Laboratory data

NiO (1s, for O) by measurement -> core-level binding energy 529.6 eV